Laboratory data

When Cs2Te is measured, the electron affinity is 0.2 eV.
When SiC (P63mc, (0001) face, 4H) is measured, the electron affinity is 3.1 eV.
Researchers measured SiC (4H) and found that its electron affinity is 3.5 eV.
Researchers measured Cu2O (approximate value) and found that its electron affinity is 3.1 eV.